composition, source, elastic constant C13 [GPa]
"LiNbO3 (trigonal, 3m)", measured, 75
"Ag0.3Zn0.7 (P63/mmc, hcp)", measured, 64